Measured properties

Experiments find that Fe (773 to 873 K) has a linear thermal expansion coefficient of 16.1 10⁻⁶/K.
Experiment gives Ga2Se3 (400 K) a linear thermal expansion coefficient of 9.3 10⁻⁶/K.
Experiments find that SiC (hexagonal, along c) has a linear thermal expansion coefficient of 4.68 10⁻⁶/K.
Experiments find that HfO2 (ceramic, monoclinic, mean up to the upper temperature) has a linear thermal expansion coefficient of 5.8 10⁻⁶/K.
Experiments find that U (orthorhombic, 30 to 600 K) has a linear thermal expansion coefficient of 14.2 10⁻⁶/K.
Experiment gives BaAl2O4 (298 to 1273 K) a linear thermal expansion coefficient of 7.48 10⁻⁶/K.
Experiments find that Mo (mean coefficient, 278 K) has a linear thermal expansion coefficient of 5.04 10⁻⁶/K.
Experiments find that SiC (ceramic, technical ceramic, bulk density 3.10 g/cm3, 293 to 673 K) has a linear thermal expansion coefficient of 3.5 10⁻⁶/K.
Experiment gives Zr (P63/mmc, polycrystal, hcp, 1000 K) a linear thermal expansion coefficient of 8.2 10⁻⁶/K.
Experiment gives TaZr2.75O8 (ceramic, 298 to 1573 K) a linear thermal expansion coefficient of 9.14 10⁻⁶/K.
Experiments find that Be (along a, 500 K) has a linear thermal expansion coefficient of 16.6 10⁻⁶/K.
Experiment gives SrCO3 (strontianite, along a, 300 K) a linear thermal expansion coefficient of 7.1 10⁻⁶/K.
Experiment gives S (rhombic, 273 to 373 K) a linear thermal expansion coefficient of 67.48 10⁻⁶/K.
Experiments find that NaFe4Sb12 (Im-3, skutterudite, 100 to 300 K) has a linear thermal expansion coefficient of 11 10⁻⁶/K.
Experiment gives CuCl (pressed sample, 300 K) a linear thermal expansion coefficient of 12 10⁻⁶/K.
Experiments find that Ti4AlN3 (along a) has a linear thermal expansion coefficient of 8.3 10⁻⁶/K.